By experiment, one obtains for Al2O3 (approximate) a refractive index of 1.77.